formula	refractive index (measured)
Ge (at 13000 nm)	4.002
KCa4FSi8O20(H2O)8 (at 589 nm, apophyllite, optically negative sample, in the basal plane)	1.5433
LiTaO3 (at 700 nm, along c)	2.1696
K2Sr(SO4)2 (at 589 nm, kalistrontite, along c)	1.549
Ge4SbTe5 (Fm-3m, film, at 650 nm, rock salt)	3.2
Tl2Zn(SO4)2(H2O)6 (at 656 nm, monoclinic, least principal value)	1.5895
AgCl (at 589 nm, cerargyrite, cubic)	2.071
K2Si4O9(H2O) (at 589 nm, orthorhombic, middle principal value)	1.535
Zn4Si2O7(OH)2(H2O) (at 589 nm, hemimorphite, mean refractive index)	1.62
LiNbO3 (at 47620 nm, along c)	7.66
C (Fd-3m, diamond, average over visible range)	2.417
MgSb2O6 (P42/mnm, at 589 nm, byströmite, in the basal plane)	1.908
BaTiO3 (at 589 nm, biaxial crystal, middle principal value, 293 K)	2.401
Al2SiO4F2 (at 589 nm, topaz, natural, 20.37% F, 0.19% water, middle principal value)	1.6104
PbCr2(OH)4(CO3)2(H2O) (at 589 nm, middle principal value)	1.802
ZnFe2(SO4)4(H2O)14 (P-1, at 589 nm, lishizhenite, greatest principal value)	1.578